As measured, Nd1.1Fe4B4 (Pccn, orthorhombic, 4.2 K) is found to have a saturation magnetisation of 0.13 T. As measured, Fe (technically pure iron, saturation polarisation) is found to have a saturation magnetisation of 2.15 T. Fe2O3 (hematite, approximate, weak ferromagnetism from spin canting) was studied experimentally, and its saturation magnetisation equals 0.0025 T. As measured, Mn0.98Fe1.86O4 (77 K) is found to have a saturation magnetisation of 0.62 T. As measured, MgFe2O4 (0 K) is found to have a saturation magnetisation of 0.226 T. Ni (low-temperature limit) was studied experimentally, and its saturation magnetisation equals 0.641 T. As measured, Fe4N (film, γ', 170 nm epitaxial film on SrTiO3) is found to have a saturation magnetisation of 1.7204 T. As measured, CoFe2O4 (Fd-3m, film, spinel, 4piMs, PLD film on MgO (100) grown at 800 C) is found to have a saturation magnetisation of 0.537 T.